[measured] SiC (film, 9e+16 carriers per cm³, 6H, n-type epitaxial layer, maximum field at breakdown, breakdown probably at periphery, 298 K): breakdown field = 2.3 MV/cm